Measured properties

Researchers measured CdSe (B valence band, in the basal plane, 298 K) and found that its hole mass is 0.92 m_e.